{"formula": "Fe80P13C7 (amorphous)", "source": "measured", "saturation magnetostriction [10⁻⁶]": 35}
{"formula": "NiFe2O4 (Fd-3m, polycrystal, inverse spinel, 298 K)", "source": "measured", "saturation magnetostriction [10⁻⁶]": -26}
{"formula": "Ni93.5Co0.9W5.05 (polycrystal, 290 K)", "source": "measured", "saturation magnetostriction [10⁻⁶]": -2.5}
{"formula": "Ni (furnace cooled, along [100], 298 K)", "source": "measured", "saturation magnetostriction [10⁻⁶]": -58.3}